According to lab measurements, Ta5Ge3 (α) has a unit cell of a = 6.599 Å, c = 12.01 Å. According to lab measurements, CuFe0.53Ge0.47S2 (tetragonal) has a unit cell of a = 5.332 Å, c = 10.531 Å. In the laboratory, Fe (Im-3m, bcc, highest-temperature allotrope) shows a unit cell of a = 2.93 Å. In the laboratory, CuI (γ) shows a unit cell of a = 6.049 Å. In the laboratory, Nd1.85Ce0.15CuO4 (I4/mmm) shows a unit cell of a = 3.95 Å, c = 12.07 Å. In the laboratory, Li2MnO3 (monoclinic) shows a unit cell of a = 4.926 Å, b = 8.525 Å, c = 9.628 Å. According to lab measurements, Pb0.96La0.04Zr0.48Ti0.52O3 (ceramic, tetragonal perovskite, undoped) has a unit cell of a = 4.036 Å, c = 4.134 Å. In the laboratory, CdCr2S4 (Fd-3m, spinel) shows a unit cell of a = 10.243 Å. According to lab measurements, Ag4HgGe2S7 (monoclinic) has a unit cell of a = 17.455 Å, b = 6.809 Å, c = 10.534 Å. In the laboratory, V2O5 (orthorhombic) shows a unit cell of a = 11.512 Å, b = 3.564 Å, c = 4.368 Å. According to lab measurements, (NH4)Fe(SO4)2(H2O)12 (Pa-3, lonecreekite) has a unit cell of a = 12.318 Å. According to lab measurements, Cs2VF6 (P-3m1, trigonal K2GeF6 type) has a unit cell of a = 6.17 Å, c = 4.98 Å.